Experimental results

By experiment, one obtains for SrZrO3 (298 K) a formation enthalpy of -1778.2 kJ/mol.
By experiment, one obtains for NaAlSi3O8 (albite, 298 K) a formation enthalpy of -3937.9 kJ/mol.
By experiment, one obtains for ZrO2 (monoclinic, 298 K) a formation enthalpy of -1100 kJ/mol.
Measurements on Al2S3 (298 K) yield a formation enthalpy of -651 kJ/mol.
Measurements on FeF2 (298.15 K) yield a formation enthalpy of -705.8 kJ/mol.
Measurements on NH4N3 (solid, 298.15 K) yield a formation enthalpy of 115 kJ/mol.
Measurements on Ta2N (hexagonal, 298 K) yield a formation enthalpy of -270.9 kJ/mol.
By experiment, one obtains for TiCl3 (298 K) a formation enthalpy of -722.1 kJ/mol.
Measurements on TaCl4 yield a formation enthalpy of -702 kJ/mol.
Measurements on As4S4 (α, monoclinic, 298.15 K) yield a formation enthalpy of -146 kJ/mol.
Measurements on CuSO4(H2O) (P-1, 298.15 K) yield a formation enthalpy of -1085 kJ/mol.
Measurements on Tl5Te2Br (298 K) yield a formation enthalpy of -343.9 kJ/mol.
By experiment, one obtains for NH4Cl (solid, 298 K) a formation enthalpy of -314 kJ/mol.
By experiment, one obtains for GeO2 (precipitated) a formation enthalpy of -589.94 kJ/mol.
By experiment, one obtains for GaCl3 (298 K) a formation enthalpy of -524.7 kJ/mol.
Measurements on MgCO3(H2O)5 (monoclinic) yield a formation enthalpy of -2567 kJ/mol.